Reported measurements

## Ge (for Au)
Experimental results
defect level above the valence band: 0.15 eV